Co(NO3)2(H2O)6 (monoclinic) by measurement -> melting point 55 °C
PuB4 (tetragonal) by measurement -> melting point 2050 °C
Mg2Ge by measurement -> melting point 1100 °C
Mo2C by measurement -> melting point 2520 °C
RbSr2Br5 (2.5% Eu-doped) by measurement -> melting point 593 °C
Ca3Al2O6 by measurement -> melting point 1540 °C
CaMgSi2O6 (diopside, congruent) by measurement -> melting point 1391 °C
XeF2(VF5) (congruent) by measurement -> melting point 38 °C
CuBiTe2 by measurement -> melting point 520 °C
RbNbOCl4 (melting disputed, decomposition at 402 C also reported) by measurement -> melting point 526 °C
MgO (periclase) by measurement -> melting point 2840 °C
FeSb2 (Pnnm, marcasite type, incongruent, peritectic) by measurement -> melting point 738 °C
Na5Dy9F32 by measurement -> melting point 1000 °C
Cu2SnTe3 (incongruent) by measurement -> melting point 411 °C
Pt0.899Ir0.101 (liquidus, 10 wt% Ir) by measurement -> melting point 1800 °C
CaF2 (Fm-3m, fluorite) by measurement -> melting point 1400 °C